Laboratory data

TiC (Fm-3m, NaCl structure) | lab-measured | elastic constant C12 113 GPa
PbTe (altaite, 298 K) | lab-measured | elastic constant C12 7 GPa